formula	superconducting temperature (experimental) [K]
YBa2Cu3O7 (Pmmm, ceramic, orthorhombic YBa2Cu3O7 type, zero resistance)	92
V0.2Ti0.8 (Im-3m, bcc)	3.5
HgBa2CuO4 (HBCCO-1201, excess oxygen)	95
V3(Ga0.793Sb0.207) (Pm-3n, Cr3Si type)	6.9
Ta0.335V0.335Hf0.11Zr0.11Ti0.11 (Im-3m, bcc)	4
YBa2Cu2.6Fe0.4O7	31
BaPb0.7Bi0.3O3 (perovskite-type)	13
YBa2Cu2.75Ni0.25O7 (onset; nominal O7)	64
Ti0.9Ru0.1 (as-cast)	3.4
Pd2HfAl (polycrystal, Heusler, magnetic onset at 2.5 mT)	3.4
(Mo0.6Ru0.4)82B18 (amorphous, metallic glass)	6
Ba2YCu3O7 (213, optimal oxygen content)	92
CeNi2Ge2	0.3
Ti3Pt	0.58
V3Si (A-15, sample #14, residual resistivity 4.8 uohm cm)	17
(V0.98Fe0.02)3Si (Pm-3n, Cr3Si type)	13